Reported measurements

| formula | thermal conductivity [W/(m K)], experimental |
|---|---|
| AlN (ceramic, 473 K) | 140 |
| Na2CO3 | 2 |
| Cu (99.98% pure, annealed, 873 K) | 353 |
| MgSiO3 (ceramic, 3.2% porosity, 300 K) | 6.7 |
| Nd2S3 (β, approximate, 373 K) | 1.7 |
| Tl (hcp, 273 K) | 47 |
| Nd2Se3 (I-43d, Th3P4 type) | 0.9 |
| BeO (ceramic, 99.5% pure, 293 K) | 280 |
| C (polycrystal, graphite, pyrolytic graphite, along c, 298 K) | 2.08 |
| KCr(SO4)2(H2O)12 (83 K) | 1.09 |
| GdCa4O(BO3)3 (Yb-doped laser crystal) | 2.1 |
| AgGaS2 (along c, 293 K) | 1.4 |
| Ni0.78Cr0.22 (approximate, composition from weight percent, 573 K) | 17 |
| CaCO3 (R-3c, calcite, along c, 273 K) | 5.52 |
| Os (residual resistivity 27.8 nohm cm, in the basal plane, 4 K) | 350 |
| CaO (ceramic, dense, fine-grained, typical value, 1273 K) | 7.8 |